Experimental results

BaSe (cF8) | lab-measured | unit cell a = 6.59 Å
FeF3 (R-3c, D0_12) | lab-measured | unit cell a = 5.2 Å, c = 13.323 Å
BaFeO2.95 (P63/mmc, hexagonal BaTiO3 type) | lab-measured | unit cell a = 5.674 Å, c = 13.74 Å
Sr9.92Nd0.05(PO4)6F2 (P63/m, apatite) | lab-measured | unit cell a = 9.716 Å, c = 7.281 Å
CsHgYSe3 (orthorhombic, 153 K) | lab-measured | unit cell a = 4.223 Å, b = 15.839 Å, c = 10.997 Å
Tb2Ti2O7 (cubic pyrochlore, approximate value) | lab-measured | unit cell a = 10.1 Å
TlClO4 (orthorhombic) | lab-measured | unit cell a = 7.51 Å, b = 9.304 Å, c = 5.845 Å
Pb0.5Cu0.5Sr2HoCe2Cu2O11 (P4/mmm, powder, Pb-based 1232) | lab-measured | unit cell a = 3.822 Å, c = 17.208 Å
CuZn2AlSe4 (F-43m, sphalerite) | lab-measured | unit cell a = 5.624 Å
DyBa2Cu3O7 (nominal O7) | lab-measured | unit cell c = 11.668 Å
Na2La8Si6O24(OH)2 (apatite, hydrothermally synthesized) | lab-measured | unit cell a = 9.74 Å, c = 7.17 Å
TiSe2 | lab-measured | unit cell c = 6.008 Å
Ni0.981P0.002Sn0.017 (Fm-3m, fcc, Cu type, composition from microprobe) | lab-measured | unit cell a = 3.539 Å
NaFeO2 (powder, β, 1223 K) | lab-measured | unit cell a = 5.681 Å, b = 5.471 Å, c = 7.354 Å
CeMgAl11O19 (P63/mmc, Tb3+-doped green phosphor) | lab-measured | unit cell a = 5.558 Å, c = 21.905 Å
Fe2O3 (Fd-3m, maghemite (defect spinel)) | lab-measured | unit cell a = 8.34 Å
SiO2 (high quartz, high-temperature phase, stable 573-870 C) | lab-measured | unit cell a = 5.01 Å, c = 5.47 Å
Al2CuMg (S) | lab-measured | unit cell a = 4 Å, b = 9.23 Å, c = 7.14 Å
In2TeO6 (hexagonal) | lab-measured | unit cell a = 8.883 Å, c = 4.822 Å
NaBH4 (tetragonal, body-centred cell, 78 K) | lab-measured | unit cell a = 4.354 Å, c = 5.907 Å
SrCr0.5Mo0.5O3 ((NH4)3FeF6 type) | lab-measured | unit cell a = 7.82 Å
Pb3Sb2S6 (monoclinic) | lab-measured | unit cell a = 21.626 Å, b = 11.409 Å, c = 7.876 Å
Ni5P4 (P63mc, Ni5P4 type) | lab-measured | unit cell c = 11.013 Å
(NH4)2LiBi(NO2)6 (J2_1 or related structure) | lab-measured | unit cell a = 10.63 Å
Au3Hg (P63/mmc, hexagonal, synthetic) | lab-measured | unit cell a = 2.918 Å, c = 4.811 Å
W28Cr5Si67 (I4/mmm, C11b) | lab-measured | unit cell a = 3.198 Å, c = 7.804 Å
RbNbWO6 (powder, pyrochlore-related, pseudocubic cell, not cubic at 25 C, 298 K) | lab-measured | unit cell a = 10.37 Å
Cd2Ta2O7 (cubic, romeite type) | lab-measured | unit cell a = 10.376 Å
Ca (α cF4) | lab-measured | unit cell a = 5.582 Å
Cu1.57Bi4.57S8 (pavonite homologue N=3) | lab-measured | unit cell a = 13.21 Å, b = 4.03 Å, c = 14.09 Å
PbCu(OH)2(SO4) (linarite) | lab-measured | unit cell a = 9.701 Å, b = 5.65 Å, c = 4.69 Å
U (α, orthorhombic) | lab-measured | unit cell a = 2.854 Å, b = 5.87 Å, c = 4.958 Å